BaSO4 (barite, 308 K) was studied experimentally, and its elastic constant C22 equals 76 GPa.

As measured, BaSO4 (baryte) is found to have an elastic constant C22 of 78 GPa.

Mg1.8Fe0.2SiO4 (olivine, isothermal, 298 K) was studied experimentally, and its elastic constant C22 equals 197 GPa.

As measured, MgSiO3 (perovskite) is found to have an elastic constant C22 of 537 GPa.

GdAlO3 (orthorhombic perovskite, orthorhombic axes, Pbnm setting) was studied experimentally, and its elastic constant C22 equals 302 GPa.